composition & method & unit cell \\
\hline
GdPS & experiment & a = 5.362 Å, b = 5.408 Å, c = 16.742 Å \\
Fe(ReO4)2 (P-3m1, trigonal) & experiment & a = 5.767 Å, c = 6.129 Å \\
Sn (tetragonal cell, a = b) & experiment & a = 5.832 Å \\
LiSc(WO4)2 & experiment & a = 9.6 Å, b = 11.62 Å, c = 4.97 Å \\
PaBr5 (α, monoclinic) & experiment & a = 12.64 Å, b = 12.82 Å, c = 9.92 Å \\
Ag7GeSe5I (cubic) & experiment & a = 11.002 Å \\
AlNTi3 (Pm-3m, cubic antiperovskite) & experiment & a = 4.11 Å \\
YCo0.55Ge2 (CeNiSi2 type) & experiment & a = 4.106 Å, b = 16.12 Å, c = 4.026 Å \\
Te (P3121, hexagonal A8) & experiment & a = 4.454 Å, c = 5.924 Å \\
Al2O3 (α) & experiment & c = 12.96 Å \\
Ho3Os4Ge13 (Pm-3n, Pr3Rh4Sn13 type) & experiment & a = 8.973 Å \\
CrN (powder, face-centred cubic) & experiment & a = 4.15 Å \\
BaAl2Si2O8 (celsian, 298 K) & experiment & a = 8.64 Å, b = 13.05 Å, c = 14.4 Å \\
PuP (Fm-3m, rock-salt, 300 K) & experiment & a = 5.66 Å \\
PbAl2(CO3)2(OH)4(H2O) (dundasite) & experiment & a = 9.08 Å, b = 16.37 Å, c = 5.62 Å \\
BiFeO3 (R3c, ceramic, rhombohedral) & experiment & a = 5.563 Å, c = 13.829 Å \\
Ni3Sn (P63/mmc, Mg3Cd type (D0_19), low-temperature form) & experiment & a = 5.286 Å, c = 4.242 Å \\
NdBa0.5Sr0.5Co2O5 (P4/mmm, powder, tetragonal double perovskite, oxygen content 5+delta) & experiment & a = 3.841 Å, c = 7.685 Å \\
RhTaO4 (P42/mnm, rutile type) & experiment & a = 4.696 Å, c = 3.028 Å \\
K2Sr(PO3)4 (I-4, tetragonal) & experiment & a = 7.445 Å, c = 10.17 Å \\
Ba(Nd0.5Ta0.5)O3 (perovskite) & experiment & a = 8.556 Å \\
TiPd (orthorhombic B19 (AuCd type)) & experiment & a = 4.55 Å \\
V3Si (Pm-3n, film, A15, before irradiation) & experiment & a = 4.727 Å \\
Y (hcp) & experiment & a = 3.648 Å, c = 5.732 Å \\